By experiment, one obtains for Ti (conductivity, commercial purity, 298 K) a resistivity of 42 μΩ cm.
Measurements on Pb (99.73+% pure, 293 K) yield a resistivity of 21 μΩ cm.
By experiment, one obtains for Cu0.8701Pd0.1299 (400 K) a resistivity of 13 μΩ cm.
Measurements on Pt0.697Ir0.303 (nominal composition, converted from wt%) yield a resistivity of 35 μΩ cm.
By experiment, one obtains for Na a resistivity of 4.2 μΩ cm.
By experiment, one obtains for Cu0.4802Ni0.5198 (350 K) a resistivity of 50 μΩ cm.
By experiment, one obtains for Al (conductivity, at zero frequency, 298 K) a resistivity of 2.6 μΩ cm.
Measurements on Fe0.513Co0.487 (nominal 50% Co by weight) yield a resistivity of 7 μΩ cm.
By experiment, one obtains for WSi2 (film, co-sputtered, on n+ polysilicon, 300 K) a resistivity of 70 μΩ cm.
Measurements on ZrB2 (ceramic, hot-pressed) yield a resistivity of 17 μΩ cm.
Measurements on PtSi (film, formed by reacting metal on polysilicon) yield a resistivity of 31 μΩ cm.
By experiment, one obtains for Ca (α (fcc), 273 K) a resistivity of 3.2 μΩ cm.
Measurements on Pt (100 K) yield a resistivity of 2.8 μΩ cm.
By experiment, one obtains for Hg (solid, ideal, residual resistivity subtracted, 200 K) a resistivity of 18 μΩ cm.
Measurements on Ag (cubic, 293 K) yield a resistivity of 1.6 μΩ cm.
Measurements on Ag0.949Pd0.051 (polycrystal, annealed) yield a resistivity of 3.8 μΩ cm.
Measurements on Sn (drawn, 291 K) yield a resistivity of 11 μΩ cm.
Measurements on Cu0.7561Au0.2439 (293 K) yield a resistivity of 11 μΩ cm.
Measurements on La (P63/mmc, A3 (hexagonal), 273 K) yield a resistivity of 62 μΩ cm.
Measurements on Ti2GeC (211 MAX phase, 300 K) yield a resistivity of 30 μΩ cm.
Measurements on W2C (hexagonal densely packed) yield a resistivity of 76 μΩ cm.
Measurements on U (α, ±10%, along [100], 273 K) yield a resistivity of 39 μΩ cm.
By experiment, one obtains for Ag (conductivity, 298 K) a resistivity of 1.6 μΩ cm.
By experiment, one obtains for Fe0.562Ni0.438 (45 wt% Ni, soft magnetic alloy) a resistivity of 45 μΩ cm.